{"formula": "Ho (Im-3m, bcc)", "source": "experimental", "heat of fusion [kJ/mol]": 12.1}
{"formula": "Nb", "source": "experimental", "heat of fusion [kJ/mol]": 30.5}
{"formula": "Na2CO3", "source": "experimental", "heat of fusion [kJ/mol]": 29.29}
{"formula": "NbBr5", "source": "experimental", "heat of fusion [kJ/mol]": 36}
{"formula": "Rh", "source": "experimental", "heat of fusion [kJ/mol]": 26.6}
{"formula": "Ge", "source": "experimental", "heat of fusion [kJ/mol]": 34.7}
{"formula": "MgCl2(H2O)6 (C2/m, bischofite, melts with decomposition)", "source": "experimental", "heat of fusion [kJ/mol]": 34.3}
{"formula": "SiO2 (cristobalite)", "source": "experimental", "heat of fusion [kJ/mol]": 9.6}
{"formula": "Zr (cubic)", "source": "experimental", "heat of fusion [kJ/mol]": 20.92}
{"formula": "Pt", "source": "experimental", "heat of fusion [kJ/mol]": 21.33}
{"formula": "AgI", "source": "experimental", "heat of fusion [kJ/mol]": 9.41}
{"formula": "Mo (bcc)", "source": "experimental", "heat of fusion [kJ/mol]": 39.1}
{"formula": "CaF2 (Fm-3m, fluorite)", "source": "experimental", "heat of fusion [kJ/mol]": 29.71}
{"formula": "BrF3 (solid)", "source": "experimental", "heat of fusion [kJ/mol]": 12.03}
{"formula": "AsI3", "source": "experimental", "heat of fusion [kJ/mol]": 22.3}
{"formula": "Al2O3 (R-3c, sapphire)", "source": "experimental", "heat of fusion [kJ/mol]": 108.9}
{"formula": "As (at the melting point)", "source": "experimental", "heat of fusion [kJ/mol]": 24.44}
{"formula": "Cd3As2", "source": "experimental", "heat of fusion [kJ/mol]": 122.6}
{"formula": "MgAl2O4 (spinel)", "source": "experimental", "heat of fusion [kJ/mol]": 107}
{"formula": "Rb", "source": "experimental", "heat of fusion [kJ/mol]": 2.19}
{"formula": "Te", "source": "experimental", "heat of fusion [kJ/mol]": 17.91}
{"formula": "Re2O7", "source": "experimental", "heat of fusion [kJ/mol]": 64.1}
{"formula": "Mg3Al2Si3O12 (pyrope, metastable congruent melting)", "source": "experimental", "heat of fusion [kJ/mol]": 243}
{"formula": "NaClO3 (533 K)", "source": "experimental", "heat of fusion [kJ/mol]": 21.24}